The energy gap in Sm₄GaSbS₉ amounts to 2.23 eV.

LaFeSiH has no energy gap: it is a metal.

SiZr₃ is a metal ($E_g$ = 0 eV).

YbRh₂Si₂ is a metallic conductor, and has no energy gap.

LaSi₅ is metallic, so its energy gap is 0 eV.

For OsSi₂, $E_g$ = 1.4 eV.